In the laboratory, ZnAl2Te4 (against ZnTe source, for Te) shows an isomer shift of 0.73 mm/s. According to lab measurements, Sb (relative to Ni21Sn2B6 (Sb121) source, for Sb, 80 K) has an isomer shift of -4.72 mm/s. In the laboratory, FeF3 (relative to iron foil, high-spin Fe(III), for Fe) shows an isomer shift of 0.49 mm/s. In the laboratory, EuAl2 (against Eu2O3, for Eu, 77 K) shows an isomer shift of -9.7 mm/s. According to lab measurements, Fe0.875S (monoclinic pyrrhotite, relative to metallic iron; 292 kG site, 14% of Fe, for Fe, 298 K) has an isomer shift of 0.68 mm/s. According to lab measurements, Ti0.24Fe2.76O4 (Fd-3m, spinel, relative to iron metal; A site Fe3+, for Fe, 298 K) has an isomer shift of 0.29 mm/s. According to lab measurements, FeSO4(H2O) (szomolnokite, relative to Fe metal, for Fe) has an isomer shift of 1.261 mm/s. In the laboratory, Fe2F5(H2O)2 (Fe2+ site, relative to metallic iron at RT, for Fe, 80 K) shows an isomer shift of 1.45 mm/s.